Measured properties

composition & method & linear thermal expansion coefficient [10⁻⁶/K] \\
\hline
SrZrO3 (perovskite) & experiment & 10.9 \\
Sb (in the basal plane, 293 to 373 K) & experiment & 8 \\
Si (thermally oxidized Si substrate) & experiment & 2.6 \\
Mn1.33Co1.17Cu0.5O4 (spinel) & experiment & 14.5 \\
SiO2 (β1 tridymite, mean from 25 C, spans phase transition, 298 to 436 K) & experiment & 27.5 \\
Pt (1148 K) & experiment & 11.2 \\
Cu0.676Zn0.324 (well-annealed, provisional values, 800 K) & experiment & 22.5 \\
U (along b, 900 K) & experiment & -25 \\